{"formula": "GaP (acceptor, for Zn)", "source": "lab-measured", "defect level above the valence band [meV]": 70.4}
{"formula": "SiC (P63mc, 4H, shallow acceptor, for Al)", "source": "lab-measured", "defect level above the valence band [meV]": 190}
{"formula": "GaAs (acceptor, cation site, for Zn)", "source": "lab-measured", "defect level above the valence band [meV]": 31}
{"formula": "SiC (R3m, 15R, acceptor, cubic-like site, for Al)", "source": "lab-measured", "defect level above the valence band [meV]": 236}
{"formula": "SiC (F-43m, cubic, zincblende, acceptor, activation energy, for Al)", "source": "lab-measured", "defect level above the valence band [meV]": 275}
{"formula": "Ge (double acceptor, first level, for Be)", "source": "lab-measured", "defect level above the valence band [meV]": 24.5}
{"formula": "GaN (film, shallow acceptor, from fit of pair recombination decay, for Mg)", "source": "lab-measured", "defect level above the valence band [meV]": 245}
{"formula": "GaAs (film, acceptor, from carrier freeze-out fit, for Mn)", "source": "lab-measured", "defect level above the valence band [meV]": 97}